compound & method & highest zone-centre phonon [THz] \\
\hline
TiO2 (P42/mnm, rutile, B2g mode) & experiment & 24.78 \\